Laboratory data

According to lab measurements, Bi5Ti0.5W0.5Nb2O15 (I4/mmm, Aurivillius m=1.5, tetragonal) has a unit cell of a = 3.85 Å, c = 21.02 Å.
In the laboratory, Tb2OsB6 (powder, Y2ReB6 type) shows a unit cell of a = 9.19 Å, b = 11.56 Å, c = 3.66 Å.
In the laboratory, Cs2Nb4O11 (high-temperature orthorhombic Imma, 450 K) shows a unit cell of a = 7.47 Å, b = 28.95 Å, c = 10.51 Å.
In the laboratory, NH4ReO4 (I41/a, scheelite type) shows a unit cell of a = 5.87 Å, c = 12.94 Å.
In the laboratory, PbTa3S6 (hexagonal Pb1/3TaS2 intercalate) shows a unit cell of a = 5.75 Å, c = 14.84 Å.
In the laboratory, Bi2Sr2CaCu2O8.160 (film, optimally doped; oxygen content set as 0.160) shows a unit cell of c = 30.85 Å.
According to lab measurements, (NH4)2H6CeMo12O42(H2O)12 (R-3, hexagonal axes) has a unit cell of a = 13.34 Å, c = 21.8 Å.
According to lab measurements, ZnO (P63mc, wurtzite) has a unit cell of a = 3.24 Å, c = 5.2 Å.
In the laboratory, K2Tc2Cl6 shows a unit cell of a = 8.29 Å, b = 13.96 Å, c = 8.66 Å.
According to lab measurements, AlCr2C (P63/mmc, H phase) has a unit cell of a = 2.86 Å, c = 12.82 Å.
According to lab measurements, Sm3Co11B4 (P6/mmm, Ce3Co11B4 type, 298 K) has a unit cell of c = 9.8 Å.
In the laboratory, FeAsS (arsenopyrite) shows a unit cell of a = 6.44 Å, c = 5.63 Å.